KNO3 by measurement -> melting point 333 °C
KMgF3 (congruent) by measurement -> melting point 1070 °C